{"formula": "Pt (99.99% pure, vacuum annealed 3 h at 1300 C, 293 K)", "source": "lab-measured", "Vickers hardness [kgf/mm²]": 56}
{"formula": "PuAl (cubic)", "source": "lab-measured", "Vickers hardness [kgf/mm²]": 340}
{"formula": "Ti (polycrystal, commercially pure grade TA2)", "source": "lab-measured", "Vickers hardness [kgf/mm²]": 110}
{"formula": "Cr (as-cast, approximate)", "source": "lab-measured", "Vickers hardness [kgf/mm²]": 120}
{"formula": "W (polycrystal, HV0.2, sintered, 95.44% dense, grain size 2.16 um)", "source": "lab-measured", "Vickers hardness [kgf/mm²]": 469}
{"formula": "Pb2Ag3Sb3S8 (diaphorite, 25 g load, mean of 10 indentations, natural mineral grain)", "source": "lab-measured", "Vickers hardness [kgf/mm²]": 241}
{"formula": "Nb (bcc, annealed)", "source": "lab-measured", "Vickers hardness [kgf/mm²]": 54}
{"formula": "Gd (polycrystal, α, as cast, 298 K)", "source": "lab-measured", "Vickers hardness [kgf/mm²]": 52}